{"formula": "MgF2 (film, evaporated film, approximate)", "source": "experimental", "refractive index": 1.38}
{"formula": "Be2(BO3)(OH)(H2O) (at 589 nm, berborite, along c)", "source": "experimental", "refractive index": 1.485}
{"formula": "Na6Mg2(CrO4)(CO3)4 (artificial chromate analogue of tychite)", "source": "experimental", "refractive index": 1.555}
{"formula": "NiSO4(H2O)6 (at 656.3 nm, along c)", "source": "experimental", "refractive index": 1.4844}
{"formula": "FePO4(H2O)2 (Pbca, at 589 nm, strengite, greatest principal value)", "source": "experimental", "refractive index": 1.741}
{"formula": "K2Cr2O7 (at 589 nm, triclinic, middle principal value)", "source": "experimental", "refractive index": 1.738}
{"formula": "Al2O3 (R-3c, at 589 nm, corundum, sapphire gem, along c)", "source": "experimental", "refractive index": 1.765}
{"formula": "Al2O3 (at 1030 nm)", "source": "experimental", "refractive index": 1.755}
{"formula": "Ca(B(OH)4)2 (P-1, at 589 nm, frolovite, least principal value)", "source": "experimental", "refractive index": 1.563}
{"formula": "SiO2 (at 132275 nm, quartz, in the basal plane)", "source": "experimental", "refractive index": 2.1175}
{"formula": "K2ZrSi3O9(H2O) (P21/c, at 589 nm, kostylevite, least principal value)", "source": "experimental", "refractive index": 1.595}
{"formula": "KNO3 (Pnma, at 589 nm, α, orthorhombic, G0_2, middle principal value)", "source": "experimental", "refractive index": 1.505}
{"formula": "RbMnCl3 (P63/mmc, at 629 nm, hexagonal, in the basal plane)", "source": "experimental", "refractive index": 1.6879}
{"formula": "Mg2(CO3)(HBO3)(H2O)5 (at 589 nm, canavesite, middle principal value)", "source": "experimental", "refractive index": 1.494}
{"formula": "Fe2(SO4)3(H2O)9 (at 589 nm, coquimbite)", "source": "experimental", "refractive index": 1.6}
{"formula": "Zr0.78Y0.38Pr0.06O2.22 (Fm-3m, at 582 nm, cubic fluorite, as grown, before vacuum annealing)", "source": "experimental", "refractive index": 2.04}
{"formula": "Se (amorphous, film, at 1649 nm)", "source": "experimental", "refractive index": 2.454}
{"formula": "Pd (film, at 550 nm, indicative, varies with preparation)", "source": "experimental", "refractive index": 1.641}
{"formula": "KClO4 (at 589 nm, orthorhombic, greatest principal value, 298 K)", "source": "experimental", "refractive index": 1.476}
{"formula": "GaAs (F-43m, zincblende, at the bandgap wavelength)", "source": "experimental", "refractive index": 3.66}
{"formula": "Sr(OH)2(H2O)8 (P4/mmm, along c)", "source": "experimental", "refractive index": 1.476}
{"formula": "Mg7Si8O22(OH)2 (at 589 nm, anthophyllite, greatest principal value)", "source": "experimental", "refractive index": 1.597}
{"formula": "KAlSi3O8 (at 589 nm, orthoclase, least principal value)", "source": "experimental", "refractive index": 1.5168}
{"formula": "GaP (F-43m, at 600 nm, zincblende, 298 K)", "source": "experimental", "refractive index": 3.35}